Experimental results

## CaCO3 (R-3c, at 706.5 nm, calcite, along c)
Experimental results
refractive index: 1.4836

## TiO2 (anatase)
Experimental results
refractive index: 2.52

## H3NSO3 (298 K)
Experimental results
refractive index: 1.553

## As40Se60 (amorphous, film, at 632.8 nm, after halogen lamp exposure)
Experimental results
refractive index: 3.155

## HfO2 (film, at 550 nm, wavelength approximate)
Experimental results
refractive index: 1.95

## LiTaO3 (ordinary index n0, in the basal plane)
Experimental results
refractive index: 2.176

## Na3K(PO3)4 (at 589 nm, middle principal value)
Experimental results
refractive index: 1.5

## TeO2 (P41212, at 510.6 nm, paratellurite, along c)
Experimental results
refractive index: 2.476

## InP (F-43m, zincblende, at the bandgap wavelength)
Experimental results
refractive index: 3.45

## CdS (at 633 nm, hexagonal, point group 6mm, along c)
Experimental results
refractive index: 2.477

## Os (polycrystal, at 12398 nm)
Experimental results
refractive index: 4.08

## HgO (Pnma, at 671 nm, montroydite, greatest principal value)
Experimental results
refractive index: 2.65

## NaAlSi3O8 (at 589 nm, plagioclase, heat-treated albite, after heat treatment, disordered, greatest principal value)
Experimental results
refractive index: 1.5357

## RbTiOPO4 (at 1064 nm, middle principal value, 293 K)
Experimental results
refractive index: 1.773

## CaWO4 (at 589 nm, scheelite, least principal value)
Experimental results
refractive index: 1.918

## NaMnPO4 (Pnma, at 589 nm, natrophilite, olivine type, natural mineral, least principal value)
Experimental results
refractive index: 1.671